Reported measurements

Zn (commercially pure) | measured | linear thermal expansion coefficient 31 10⁻⁶/K
TaSi2 (hexagonal) | measured | linear thermal expansion coefficient 9.54 10⁻⁶/K
BeO (ceramic, sintered, specific gravity 2.90, 298 to 473 K) | measured | linear thermal expansion coefficient 6.4 10⁻⁶/K
Nb2SnC (along a) | measured | linear thermal expansion coefficient 6.6 10⁻⁶/K
Si3N4 (ceramic, α, mean up to this temperature) | measured | linear thermal expansion coefficient 3.7 10⁻⁶/K
NbC0.72 (cubic, 298 to 1273 K) | measured | linear thermal expansion coefficient 7.25 10⁻⁶/K
TiO2 (along c, 313 K) | measured | linear thermal expansion coefficient 9.19 10⁻⁶/K
Eu (averaged over directions, 400 K) | measured | linear thermal expansion coefficient 25.7 10⁻⁶/K
Nd (α, along c, 298 K) | measured | linear thermal expansion coefficient 13.5 10⁻⁶/K
Y2O3 (ceramic, cubic, mean, up to 1000 C, in argon) | measured | linear thermal expansion coefficient 7.1 10⁻⁶/K
Zr (Hf content below 0.01%, in the basal plane, 293 K) | measured | linear thermal expansion coefficient 5.644 10⁻⁶/K
Al2O3 (whisker) | measured | linear thermal expansion coefficient 7 10⁻⁶/K
Ca2Mg5Si8O22(OH)2 (tremolite, mean from room temperature, along c) | measured | linear thermal expansion coefficient 8.5 10⁻⁶/K
Xe (fcc, varies rapidly with temperature, 80 K) | measured | linear thermal expansion coefficient 250 10⁻⁶/K
Pb (mean up to 100 C) | measured | linear thermal expansion coefficient 28.3 10⁻⁶/K
MoSi2 (along a) | measured | linear thermal expansion coefficient 8.2 10⁻⁶/K